## TlCr(SO4)2(H2O)12 (alum)
Measured results
density: 2.39 g/cm³

## HfN (cubic, 298 K)
Measured results
density: 13.8 g/cm³

## UO2(IO3)2(H2O) (α, prismatic, 291 K)
Measured results
density: 5.22 g/cm³

## BiFeO3 (polycrystal)
Measured results
density: 8.31 g/cm³

## Cu (Fm-3m, fcc, X-ray density, 298 K)
Measured results
density: 8.9331 g/cm³

## Sc2(SeO4)3 (P21/c, monoclinic)
Measured results
density: 3.37 g/cm³

## KH2PO4 (tetragonal, listed as specific gravity)
Measured results
density: 2.338 g/cm³

## LiI
Measured results
density: 4.076 g/cm³